Laboratory data

Researchers measured La0.7Sr0.3Co0.7Mn0.3O3 (powder, rhombohedral perovskite, hexagonal axes, oxygen content 3-delta) and found that its unit cell is a = 5.445 Å, c = 13.33 Å.

Researchers measured Y3Al5O12 (Ia-3d, garnet, 298 K) and found that its unit cell is a = 12.01 Å.

When BaMnSnS4 (orthorhombic) is measured, the unit cell is b = 21.449 Å.

Researchers measured K2EuGeSe5 (monoclinic, 167 K) and found that its unit cell is a = 11.806 Å, b = 9.963 Å, c = 8.946 Å.

Researchers measured ScMn2H3.8 (P63/mmc, MgZn2 type) and found that its unit cell is a = 5.49 Å, c = 8.86 Å.

Researchers measured SnNCe3 (Pm-3m, cubic antiperovskite) and found that its unit cell is a = 5.016 Å.

When CuAlSe2 (I-42d, chalcopyrite) is measured, the unit cell is a = 5.606 Å, c = 10.901 Å.

Researchers measured CaNi0.33Ta0.67O3 (perovskite, pseudocubic cell, orthorhombic) and found that its unit cell is a = 3.93 Å.